Values from experiment

| compound | thermal conductivity [W/(cm K)], experimental |
|---|---|
| MgB2 (approximate value, 20 K) | 0.068 |
| ZnFe2O4 (ceramic, sintered at 1300 C, 300 K) | 0.04 |
| Zn (purity at least 99.9%, 1 K) | 19 |
| BN (F-43m, polycrystal, cubic, peak value over temperature; compact pressed at 2190 C for 2-3 min) | 4.8 |
| K (Im-3m, bcc, 298 K) | 0.99 |
| Zr (1800 K) | 0.285 |
| Si (solid at melting point, 1683 K) | 0.216 |
| Y3Al5O12 (along [111], 873 K) | 0.046 |
| C (Fd-3m, diamond, type I, 273.2 K) | 9.94 |
| Fe (1000 K) | 0.326 |
| GaSb (F-43m, zincblende, 300 K) | 0.35 |
| Zr (purity at least 99.9%, 2000 K) | 0.313 |
| TaGe2 (P6222, CrSi2 type, 298 K) | 0.35 |
| Pb (high-purity, 100 K) | 0.397 |
| Si (high resistivity) | 1.5 |
| Y3Fe5O12 (zero field, 2.31 mm2 cross-section, along [321], 4.3 K) | 0.0425 |